Laboratory data

As measured, Ir (4d5/2, for Ir) is found to have a core-level binding energy of 296 eV.
Ba3(VO4)2 (powder, O 1s, for O) was studied experimentally, and its core-level binding energy equals 529.5 eV.
Fe (for Fe) was studied experimentally, and its core-level binding energy equals 706.5 eV.
As measured, Sn0.95Mn0.05O2 (P42/mnm, film, rutile, 3d3/2, C 1s set to 285 eV, for Sn) is found to have a core-level binding energy of 494.96 eV.